Laboratory data

## CuFe2O4 (Fd-3m, spinel, 293 K)
Experimental results
magnetic anisotropy constant: -0.006 MJ/m³

## FePt (P4/mmm, film, L10, uniaxial Ku, epitaxial film co-deposited at 770 K, long-range order S=0.9)
Experimental results
magnetic anisotropy constant: 5 MJ/m³

## PbFe12O19 (P63/mmc, magnetoplumbite, 298 K)
Experimental results
magnetic anisotropy constant: 0.22 MJ/m³

## Co (hcp, uniaxial Ku, bulk value)
Experimental results
magnetic anisotropy constant: 0.4 MJ/m³

## Co0.795Cr0.205 (film, perpendicular uniaxial anisotropy, approximate)
Experimental results
magnetic anisotropy constant: 0.115 MJ/m³